Values from experiment

Si (for V-Au pair) | experimental | defect level above the valence band 0.42 eV
SiC (P63mc, 6H, acceptor, optical ionisation energy, for B) | experimental | defect level above the valence band 0.73 eV
GaP (acceptor (-/0), substitutional on cation site, for Co) | experimental | defect level above the valence band 0.41 eV
ZnO (acceptor, deeper of two states, for Li) | experimental | defect level above the valence band 0.85 eV
Si (hole trap, for Fe_i-V complex (interstitial Fe, vacancy)) | experimental | defect level above the valence band 0.33 eV
GaP (F-43m, zincblende, acceptor, P site, for C) | experimental | defect level above the valence band 0.0543 eV
Si (acceptor, optical ionization energy, for B, 77 K) | experimental | defect level above the valence band 0.046 eV
Si (quenched, float zone, for Mn) | experimental | defect level above the valence band 0.13 eV
Si (acceptor, for O) | experimental | defect level above the valence band 0.03 eV
Si (donor, interstitial Fe, substitutional Al, for Al-Fe pair) | experimental | defect level above the valence band 0.19 eV
GaAs (acceptor, on As site, for Si) | experimental | defect level above the valence band 0.03 eV
GaP (acceptor, for Mg) | experimental | defect level above the valence band 0.06 eV
C (Fd-3m, diamond, acceptor, for B) | experimental | defect level above the valence band 0.3685 eV
GaAs (acceptor, neutral Mn2+(d5)+hole, for Mn) | experimental | defect level above the valence band 0.11232 eV
GaN (donor, 0/+, for C_N-H_i complex) | experimental | defect level above the valence band 0.15 eV
GaN (acceptor, approximate, from broad PL band assuming conduction band to acceptor recombination, for Be) | experimental | defect level above the valence band 1.1 eV
GaAs (deep double donor, level of the positively charged state, for As antisite (EL2)) | experimental | defect level above the valence band 0.54 eV
Si (Fd-3m, diamond, acceptor, for Zn) | experimental | defect level above the valence band 0.32 eV
Si (metastable defect, for interstitial Fe-substitutional Al pair) | experimental | defect level above the valence band 0.2 eV
Si (donor, tetrahedral interstitial site, for Fe) | experimental | defect level above the valence band 0.39 eV
Si (hole trap, p-type, tentative assignment, for Cu-vacancy complex) | experimental | defect level above the valence band 0.35 eV
Si (acceptor, for In) | experimental | defect level above the valence band 0.15 eV
Si (donor, 0/+ transition, activation energy for hole emission, p-type, for vacancy) | experimental | defect level above the valence band 0.057 eV
Si (dominant recombination level, for Au) | experimental | defect level above the valence band 0.56 eV